| formula | bond length [Å], lab-measured |
|---|---|
| EuFe2Si2 (I4/mmm, ThCr2Si2 type, for Fe-Si) | 2.4 |
| ZnO (P63mc, wurtzite, for Zn-O) | 2 |
| Zr0.84Y0.16O1.92 (cubic, for Zr-O) | 2.1 |
| Be (P63/mmc, α, hcp, for Be-Be) | 2.2 |
| Ca(H2AsO4)2 (As-OH bond, for As-O) | 1.7 |
| GeAs2 (for As-As) | 2.5 |
| GeSe (Pnma, orthorhombic Pnma, approximate, three nearest neighbours, for Ge-Se) | 2.6 |
| La (Im-3m, γ, bcc, high-temperature phase, stable above 868 C, for La-La) | 3.7 |
| Ni(NH3)4(NCS)2 (mean metal-ammonia distance, for Ni-N) | 2.1 |
| Mo6S6Br2 (Chevrel phase, rhombohedral, intracluster, longer of two distances, for Mo-Mo) | 2.7 |
| Ba7.4Eu0.6Ge43 (type-I clathrate, Eu guest to nearest cage atom, high-pressure synthesised, for Eu-Ge) | 3.4 |
| LaCrO3 (perovskite, Cr-O1, for Cr-O) | 2 |